In the laboratory, Gd(NO3)3(H2O)4 (tetrahydrate) shows a formation enthalpy of -2459.4 kJ/mol.
According to lab measurements, GaAs (F-43m, zincblende, 298 K) has a formation enthalpy of -83.7 kJ/mol.
According to lab measurements, PbO2 (298 K) has a formation enthalpy of -276.75 kJ/mol.
In the laboratory, Ho2O3 (Ia-3, C-type (bcc), 298.15 K) shows a formation enthalpy of -1881 kJ/mol.
In the laboratory, LaCl3 (hexagonal) shows a formation enthalpy of -1073.2 kJ/mol.
In the laboratory, Al2SiO5 (andalusite, 298 K) shows a formation enthalpy of -2591.3 kJ/mol.
In the laboratory, InAs (F-43m, 298 K) shows a formation enthalpy of -58.6 kJ/mol.
In the laboratory, Al5Co2 (298 K) shows a formation enthalpy of -350 kJ/mol.
According to lab measurements, VCl3 (298 K) has a formation enthalpy of -561 kJ/mol.
According to lab measurements, Mn (β, 298 K) has a formation enthalpy of 2 kJ/mol.
In the laboratory, Dy(NO3)3(H2O)4 (tetrahydrate) shows a formation enthalpy of -2446.4 kJ/mol.
In the laboratory, SiC (hexagonal, alpha, 298.15 K) shows a formation enthalpy of -62.8 kJ/mol.
In the laboratory, CsI (cubic, 298 K) shows a formation enthalpy of -346.4 kJ/mol.
In the laboratory, Al2O3 (γ) shows a formation enthalpy of -1608.6 kJ/mol.
In the laboratory, LiBO2(H2O)8 shows a formation enthalpy of -3397 kJ/mol.
In the laboratory, FeH0.5 (298 K) shows a formation enthalpy of 4.99 kJ/mol.
According to lab measurements, Al2O3(H2O)3 (P21/c, gibbsite, 298 K) has a formation enthalpy of -2586.7 kJ/mol.
In the laboratory, Mg3(AsO4)2 (298 K) shows a formation enthalpy of -3091.3 kJ/mol.
In the laboratory, SiC (alpha hexagonal, 298 K) shows a formation enthalpy of -71.55 kJ/mol.
According to lab measurements, Na2O (298 K) has a formation enthalpy of -415.9 kJ/mol.
According to lab measurements, NH4Cl (solid, 298 K) has a formation enthalpy of -315.3 kJ/mol.
In the laboratory, Co2SiO4 (orthorhombic, 298 K) shows a formation enthalpy of -1398.7 kJ/mol.
According to lab measurements, CaBr2(H2O)6 (trigonal) has a formation enthalpy of -2503 kJ/mol.
According to lab measurements, AsS (α, realgar, 298.15 K) has a formation enthalpy of -36 kJ/mol.
In the laboratory, ZrO2 shows a formation enthalpy of -1090 kJ/mol.
According to lab measurements, Te3O3(PO4)2 (298 K) has a formation enthalpy of -2594.4 kJ/mol.
In the laboratory, CuFeS2 (chalcopyrite, 298 K) shows a formation enthalpy of -186 kJ/mol.
In the laboratory, SnSO4 shows a formation enthalpy of -887 kJ/mol.
According to lab measurements, ZrCl4 (polycrystal, 298.15 K) has a formation enthalpy of -980.52 kJ/mol.
According to lab measurements, CaCl2 (298 K) has a formation enthalpy of -796.2 kJ/mol.
According to lab measurements, CoSi2 has a formation enthalpy of -100 kJ/mol.
According to lab measurements, Fe0.9Ni2.1S4 (violarite, 298 K) has a formation enthalpy of -378 kJ/mol.